Experimental results

## Fe0.9018Al0.0982 (5 wt% Al, well-annealed, provisional value, 900 K)
Lab-measured results
linear thermal expansion coefficient: 14.5 10⁻⁶/K

## KCl (Fm-3m, NaCl structure, 300 K)
Lab-measured results
linear thermal expansion coefficient: 37.3 10⁻⁶/K